Values from experiment

- CdS (point group C6v): exciton binding energy (measured) 28 meV